Laboratory data

Experiment gives Au (mean over the range, 273 to 373 K) a heat capacity of 26 J/(mol K).
Experiment gives CaCO3 (aragonite, 298.15 K) a heat capacity of 81.92 J/(mol K).
Experiment gives Mg3Si4O10(OH)2 (talc, mean over range, 273 to 373 K) a heat capacity of 330 J/(mol K).
Experiments find that Se (solid labelled alpha, reference state, 298.15 K) has a heat capacity of 25.363 J/(mol K).
Experiments find that ThO2 (Fm-3m, fluorite, 298 K) has a heat capacity of 61.76 J/(mol K).
Experiments find that Cr2O3 (R-3c, trigonal, 298 K) has a heat capacity of 120.4 J/(mol K).
Experiments find that Rb (Im-3m, bcc) has a heat capacity of 29.1 J/(mol K).
Experiments find that Ti (polycrystal, commercially pure, annealed, 273 to 373 K) has a heat capacity of 25 J/(mol K).